{"formula": "Ce2(CO3)3(H2O)4 (P21212, calkinsite, calculated from cell)", "source": "experimental", "density [g/cm³]": 3.27}
{"formula": "Mg2Al3(AlSi5O18) (hi-cordierite, hexagonal, 298 K)", "source": "experimental", "density [g/cm³]": 2.513}
{"formula": "MgO (ceramic, dense, fine-grained)", "source": "experimental", "density [g/cm³]": 3.55}
{"formula": "TiO2 (Pbca, brookite, printed as specific gravity)", "source": "experimental", "density [g/cm³]": 4.14}
{"formula": "ZrO2 (baddeleyite, specific gravity)", "source": "experimental", "density [g/cm³]": 5.7}
{"formula": "AlO(OH) (diaspore)", "source": "experimental", "density [g/cm³]": 3.41}
{"formula": "PbFe12O19 (P63/mmc, magnetoplumbite, 293 K)", "source": "experimental", "density [g/cm³]": 5.65}
{"formula": "PuCo2 (Fd-3m, Cu2Mg type)", "source": "experimental", "density [g/cm³]": 13.35}
{"formula": "K5B(SO4)4 (P41, calculated from X-ray cell)", "source": "experimental", "density [g/cm³]": 2.466}
{"formula": "BaBe(PO4)F (P1, babefphite, calculated from cell)", "source": "experimental", "density [g/cm³]": 4.325}
{"formula": "Na6Si3S8O (monoclinic, calculated from X-ray cell)", "source": "experimental", "density [g/cm³]": 2.079}
{"formula": "P (yellow, given as specific gravity)", "source": "experimental", "density [g/cm³]": 1.82}
{"formula": "CaAl2Si2O8 (anorthite, printed as specific gravity)", "source": "experimental", "density [g/cm³]": 2.7}
{"formula": "KAlSi3O8 (adularia, given as specific gravity)", "source": "experimental", "density [g/cm³]": 2.56}
{"formula": "Ni3(AsO4)2(H2O)8 (C2/m, annabergite, calculated from measured cell)", "source": "experimental", "density [g/cm³]": 3.23}
{"formula": "Al (773.2 K)", "source": "experimental", "density [g/cm³]": 2.5937}